Laboratory data

As measured, Mg is found to have a melting point of 648 °C.

As measured, CaCr2O4 is found to have a melting point of 2090 °C.

TeBr4 was studied experimentally, and its melting point equals 363.5 °C.

As measured, YVO4 is found to have a melting point of 1825 °C.

Ag3Ga3SnSe8 (incongruent) was studied experimentally, and its melting point equals 656 °C.

As measured, CaAl4O7 (approximate) is found to have a melting point of 1750 °C.

Mg (P63/mmc, hcp) was studied experimentally, and its melting point equals 650 °C.

TiSi2 was studied experimentally, and its melting point equals 1540 °C.

Ag (99.9% Ag, solidus) was studied experimentally, and its melting point equals 960 °C.

As measured, Ta5Si3 (congruent) is found to have a melting point of 2500 °C.

KI (Fm-3m, B1) was studied experimentally, and its melting point equals 685 °C.

Ta2Si (incongruent (peritectic)) was studied experimentally, and its melting point equals 2440 °C.

LiNbO3 (congruent composition, 48.8 mol% Li2O) was studied experimentally, and its melting point equals 1275 °C.

As measured, Zr6Si5 (congruent) is found to have a melting point of 2225 °C.

As measured, Y3Si5 is found to have a melting point of 1635 °C.

CuCl2 was studied experimentally, and its melting point equals 620 °C.